## Mg2SiO4 (MgO buffered, for Si, 1593 to 1953 K)
Experimental results
diffusion prefactor D0: 1.5e-06 cm²/s

## Ti (polycrystal, β, high-energy term of two-exponential fit, for Nb, 1273 to 1923 K)
Experimental results
diffusion prefactor D0: 9.5 cm²/s

## Ag0.25Au0.75 (for Au, 990 to 1265 K)
Experimental results
diffusion prefactor D0: 0.041 cm²/s

## Ge (low dopant concentration, for Al)
Experimental results
diffusion prefactor D0: 160 cm²/s

## Mo (for H)
Experimental results
diffusion prefactor D0: 0.0048 cm²/s

## NaBr (Fm-3m, NaCl structure, for Na, 698 to 973 K)
Experimental results
diffusion prefactor D0: 0.67 cm²/s

## KBr (ion bombarded, for Ar, 293 to 573 K)
Experimental results
diffusion prefactor D0: 100000 cm²/s

## Si (intrinsic doping conditions, for Sb)
Experimental results
diffusion prefactor D0: 4.6 cm²/s

## Fe (Fm-3m, γ (austenite), 1.1 wt% C, for C, 1173 to 1523 K)
Experimental results
diffusion prefactor D0: 0.49 cm²/s

## Ca0.15Zr0.85O1.85 (Fm-3m, fluorite-cubic, high-temperature regime, disordered structure, for O)
Experimental results
diffusion prefactor D0: 0.001 cm²/s

## Nb0.25Ti0.75 (polycrystal, for U, 1173 to 1673 K)
Experimental results
diffusion prefactor D0: 0.25 cm²/s

## AgMg (β, for Ag)
Experimental results
diffusion prefactor D0: 0.17 cm²/s